formula & method & unit cell \\
\hline
CrSi2 (C40) & experiment & a = 4.42 Å, c = 6.35 Å \\
Sr2ScO3CoAs (powder) & experiment & a = 4.049 Å, c = 15.557 Å \\
Ti0.581Al0.419 (P63/mmc, A3 (hcp), solid solubility limit) & experiment & c = 4.67 Å \\
Sn7S2Br10 (hexagonal) & experiment & a = 12.185 Å, c = 4.418 Å \\
NbS2 (R3m, 3R) & experiment & a = 3.33 Å, c = 17.81 Å \\
CoSO3(H2O)6 (Mg(H2O)6SO3 type) & experiment & a = 8.84 Å, c = 9.06 Å \\
CuGa0.25In0.75S0.5Se1.5 (F-43m, film, sphalerite, cubic sphalerite subcell, spray pyrolysis) & experiment & a = 5.71 Å \\
FeOOH (akaganeite (β), α-MnO2 type) & experiment & a = 10.48 Å, c = 3.06 Å \\
Na2Fe5Si8O22(OH)2 (riebeckite) & experiment & a = 9.73 Å, b = 18.06 Å, c = 5.33 Å \\
RbClO4 (orthorhombic) & experiment & a = 9.289 Å, b = 5.822 Å, c = 7.545 Å \\
Gd2Fe17 (R-3m, powder, Th2Zn17 type, annealed at 1050 C) & experiment & a = 8.54 Å, c = 12.428 Å \\
CrTm4S7 (Y5S7 type) & experiment & a = 12.46 Å, b = 3.74 Å, c = 11.26 Å \\